Values from experiment

Measurements on TlBr0.44I0.56 (KRS-5) yield a thermal conductivity of 0.0055 W/(cm K).
Measurements on HgSe (F-43m, sphalerite, 300 K) yield a thermal conductivity of 0.017 W/(cm K).
Measurements on Mg2SiO4 (ceramic, forsterite, 4.4% porosity, fired with clay and BaCO3 additions, 658.2 K) yield a thermal conductivity of 0.0477 W/(cm K).
By experiment, one obtains for Co0.07Fe2.93O4 (annealed, vacancy concentration 8e18 cm-3, 188.29 K) a thermal conductivity of 0.046 W/(cm K).
By experiment, one obtains for C (Fd-3m, diamond, CVD diamond, 293 K) a thermal conductivity of 21 W/(cm K).
By experiment, one obtains for BaTiO3 (rhombohedral, along [100], 70 K) a thermal conductivity of 0.15 W/(cm K).
By experiment, one obtains for C (Fd-3m, diamond, type IIb, p-type, 100 K) a thermal conductivity of 100 W/(cm K).
By experiment, one obtains for W (99.99+% pure, 600 K) a thermal conductivity of 1.39 W/(cm K).
By experiment, one obtains for Y2O3 (doped with 1.05 wt% Nd2O3, 196 K) a thermal conductivity of 0.198 W/(cm K).
By experiment, one obtains for RbBr (Fm-3m, rocksalt, 298 K) a thermal conductivity of 0.038 W/(cm K).
Measurements on ZnO yield a thermal conductivity of 0.6 W/(cm K).
By experiment, one obtains for W (purity at least 99.9%, 70 K) a thermal conductivity of 2.76 W/(cm K).
Measurements on WSi2 (tetragonal) yield a thermal conductivity of 0.48 W/(cm K).
Measurements on Fe (at least 99.9% pure, 10 K) yield a thermal conductivity of 7.05 W/(cm K).
Measurements on Pt (99.999% pure, 900 K) yield a thermal conductivity of 0.737 W/(cm K).
Measurements on UN (94.5% dense sample, corrected to theoretical density, 273.2 K) yield a thermal conductivity of 0.131 W/(cm K).